Values from experiment

compound & method & refractive index \\
\hline
K2NaAlF6 (Fm-3m, at 589 nm, elpasolite) & experiment & 1.376 \\
Na2SO4(H2O)10 (at 589 nm, monoclinic) & experiment & 1.396 \\
Na6Mg2(CrO4)(CO3)4 (artificial chromate analogue of tychite) & experiment & 1.555 \\
CaMg0.899Ti0.101Al0.202Si1.798O6 (at 589 nm, clinopyroxene, greatest principal value) & experiment & 1.718 \\
Cs2Cd(SO4)2(H2O)6 (at 656 nm, monoclinic, greatest principal value) & experiment & 1.5038 \\
Ca(IO3)2(H2O)6 (at 589 nm, orthorhombic, greatest principal value) & experiment & 1.686 \\
AlTl(SO4)2(H2O)12 (at 589 nm, alum) & experiment & 1.5011 \\
Mg3Si4O10(OH)2 (at 589 nm, talc, greatest principal value) & experiment & 1.589 \\
Al2(PO4)(VO4)(H2O)8 (P2/m, at 589 nm, schoderite, least principal value) & experiment & 1.542 \\
CsAl(SO4)2(H2O)12 (at 656.3 nm, alum) & experiment & 1.4562 \\
As2Se3 (amorphous, at 1060 nm, glass) & experiment & 2.8 \\
CoDyF5 (at 589 nm, greatest principal value) & experiment & 1.575 \\
MgCO3(H2O)2 (at 589 nm, barringtonite, middle principal value) & experiment & 1.473 \\
KGd(WO4)2 (C2/c, at 1027 nm, Yb-doped, middle principal value) & experiment & 2.011 \\
(NH4)0.635K0.365Al(SO4)2(H2O)12 (at 656 nm) & experiment & 1.4563 \\
AlAs (F-43m, at 570 nm, zincblende, near band-gap wavelength) & experiment & 3.2 \\
Na0.825Ca0.172K0.003Al1.172Si2.828O8 (at 589 nm, oligoclase, natural, greatest principal value) & experiment & 1.5437 \\
In2Cl3 (least principal value) & experiment & 1.7 \\
CaCO3 (R-3c, at 1256 nm, calcite, along c, 291 K) & experiment & 1.4782 \\
NaMgF3 (Pnma, at 589 nm, neighborite, mean index) & experiment & 1.364 \\
SnO2 (at 589 nm, cassiterite, in the basal plane) & experiment & 1.996 \\
SeO2 (at 589 nm, in the basal plane) & experiment & 1.76 \\
Na6CO3(SO4)2 (at 589 nm, burkeite, greatest principal value) & experiment & 1.492 \\
Ca2B6O11(H2O)5 (at 589 nm, colemanite) & experiment & 1.592 \\
LiNO3(H2O)3 (at 589 nm, greatest principal value) & experiment & 1.523 \\
KCl (at 61.68 nm) & experiment & 0.91 \\
As10Ge30S60 (amorphous, film, at 632.8 nm, before light exposure) & experiment & 2.32 \\
MgF2 (at 500 nm) & experiment & 1.39 \\
AlN (at 400 nm, in the basal plane, 300 K) & experiment & 2.2 \\
Zn2SiO4 (at 589 nm, willemite, single value) & experiment & 1.69 \\
YAlO3 (perovskite, 0.5% Ce-doped) & experiment & 1.94 \\
Fe2(SO4)3(H2O)6 (at 589 nm, lausenite, artificial crystals, least principal value) & experiment & 1.605 \\